B (298 K) by measurement -> heat capacity 11.1 J/(mol K)
C (Fd-3m, diamond, 298 K) by measurement -> heat capacity 6.19 J/(mol K)
SnO2 (298.15 K) by measurement -> heat capacity 53.2 J/(mol K)
Pd (mean value, about room temperature to 100 C) by measurement -> heat capacity 26.3 J/(mol K)
MnS2 (hauerite, 298 K) by measurement -> heat capacity 70.08 J/(mol K)
SiO2 (amorphous, fused silica) by measurement -> heat capacity 40.2 J/(mol K)
C (graphite, expanded graphite) by measurement -> heat capacity 8.53 J/(mol K)
W (mean over 0-100 C, 273 to 373 K) by measurement -> heat capacity 25.4 J/(mol K)
Cr (298 K) by measurement -> heat capacity 23.35 J/(mol K)
C (diamond, mean over range, 273 to 373 K) by measurement -> heat capacity 6.25 J/(mol K)
Al (EC grade conductor aluminum) by measurement -> heat capacity 26 J/(mol K)
Hg2SO4 (323 K) by measurement -> heat capacity 141 J/(mol K)
Fe (310 K) by measurement -> heat capacity 25.52 J/(mol K)
Fe (Im-3m, polycrystal, bcc, high-purity vacuum-melted iron) by measurement -> heat capacity 24.5 J/(mol K)
SiO2 (quartz, approximate value, temperature nominal, 273 K) by measurement -> heat capacity 45 J/(mol K)
Ga2O3 (298 K) by measurement -> heat capacity 92.05 J/(mol K)
RbBr (298 K) by measurement -> heat capacity 52.84 J/(mol K)
Na2S2O3(H2O)5 (298 K) by measurement -> heat capacity 360.5 J/(mol K)
FeBr2 (P-3m1, C6, 298.15 K) by measurement -> heat capacity 80.23 J/(mol K)
NiB (298.15 K) by measurement -> heat capacity 34.63 J/(mol K)
CrO3 (298 K) by measurement -> heat capacity 69.34 J/(mol K)
Ag2S (polycrystal, 300 K) by measurement -> heat capacity 74.19 J/(mol K)
MgF2 by measurement -> heat capacity 63.77 J/(mol K)
Hg2I2 (298 K) by measurement -> heat capacity 105.8 J/(mol K)
W (approximate) by measurement -> heat capacity 23.9 J/(mol K)
Ga (Cmce, orthorhombic, 298.15 K) by measurement -> heat capacity 26.06 J/(mol K)
AgCl (273 K) by measurement -> heat capacity 50.8 J/(mol K)
KAlSi2.2O6.4(H2O)1.89 (merlinoite, 298.15 K) by measurement -> heat capacity 292 J/(mol K)
RbCl (298.15 K) by measurement -> heat capacity 52.3 J/(mol K)
Cu3P (P-3c1, 298.15 K) by measurement -> heat capacity 87.8 J/(mol K)
Dy (P63/mmc, hcp, 298 K) by measurement -> heat capacity 27.9 J/(mol K)
TlCl (cubic, 276 to 318.5 K) by measurement -> heat capacity 53 J/(mol K)